Laboratory data

formula	band gap (measured) [eV]
SnS (orthorhombic, 300 K)	1.1
Cu2O (direct, 300 K)	2.2
BaLi2Be4O6 (P4/ncc, undoped)	3.8
Ca14GaAs11 (tetragonal)	1.5
CdS (extrapolated to 0 K, Varshni fit, 0 K)	2.6
Al0.48In0.52As (300 K)	1.5
WO3 (monoclinic, approximate value)	2.6
BiI3	1.7